Experimental results

composition & method & Debye temperature [K] \\
\hline
Ni (fcc, from elastic data, elastic) & experiment & 446 \\